Experimental results

Q: What unit cell has been measured for LiB(CN)4 (cubic)?
A: a = 5.476 Å.

Task: give the experimental result for K8Si46 (Pm-3n, powder, type I clathrate).
Answer: unit cell a = 10.275 Å

Q: What unit cell has been measured for Mn3Si2Te6 (P-31c)?
A: a = 7.029 Å, c = 14.255 Å.

Task: give the experimental result for KN3 (I4/mcm).
Answer: unit cell a = 6.106 Å, c = 7.07 Å

Q: What unit cell has been measured for (NH4)3PbCl5 (brontesite)?
A: a = 8.435 Å, b = 15.773 Å, c = 8.445 Å.

Q: What unit cell has been measured for FeSn(OH)6 (Pn-3m, cubic)?
A: a = 7.79 Å.

Task: give the experimental result for Li0.75Zn1.50Cr0.75F6 (P42/mnm, trirutile).
Answer: unit cell a = 4.632 Å, c = 9.1 Å

Task: give the experimental result for KNbO3 (tetragonal perovskite, 533 K).
Answer: unit cell a = 4 Å, c = 4.07 Å

Task: give the experimental result for CaF2 (Fm-3m, fluorite).
Answer: unit cell a = 5.47 Å

Task: give the experimental result for (Pb2FeS3)0.58NbS2 (orthorhombic misfit layer, Pb2FeS3 sublattice).
Answer: unit cell a = 5.773 Å

Q: What unit cell has been measured for Co21U2B6 (Fm-3m, Cr23C6 type (tau))?
A: a = 10.575 Å.

Q: What unit cell has been measured for BaUO3 (perovskite)?
A: a = 4.4 Å.

Task: give the experimental result for RbMnF4 (monoclinic, 298 K).
Answer: unit cell c = 6.05 Å

Q: What unit cell has been measured for Ge (Fd-3m, diamond, 300 K)?
A: a = 5.657 Å.

Q: What unit cell has been measured for Mg2B2O5 (triclinic)?
A: a = 6.19 Å, b = 9.22 Å, c = 3.12 Å.

Q: What unit cell has been measured for LiN3 (monoclinic)?
A: a = 5.627 Å, b = 3.319 Å, c = 4.979 Å.